Reported measurements

- N2 (solid, 5 to 20 K): linear thermal expansion coefficient (experimental) 200 10⁻⁶/K
- W (2050 K): linear thermal expansion coefficient (experimental) 6.53 10⁻⁶/K
- Sn (body-centered tetragonal, 293 K): linear thermal expansion coefficient (experimental) 22 10⁻⁶/K
- ThS (300 to 1053 K): linear thermal expansion coefficient (experimental) 10.2 10⁻⁶/K
- BN (ceramic, perpendicular to pressing direction, 2.08 g/cm3, contains 6% B2O3, 348 to 1773 K): linear thermal expansion coefficient (experimental) 1.8 10⁻⁶/K
- Nb (373 K): linear thermal expansion coefficient (experimental) 7 10⁻⁶/K
- Fe0.813Al0.187 (10 wt% Al, well-annealed, provisional value, 600 K): linear thermal expansion coefficient (experimental) 13.3 10⁻⁶/K
- Si3N4 (α, whisker, supplier's data): linear thermal expansion coefficient (experimental) 2.5 10⁻⁶/K
- La0.7Sr0.3MnO3: linear thermal expansion coefficient (experimental) 11.8 10⁻⁶/K
- Os (P63/mmc, hcp, along c, 323 K): linear thermal expansion coefficient (experimental) 5.8 10⁻⁶/K
- Na (Im-3m, bcc, 298 K): linear thermal expansion coefficient (experimental) 72 10⁻⁶/K
- MgO (cubic, whisker): linear thermal expansion coefficient (experimental) 13.5 10⁻⁶/K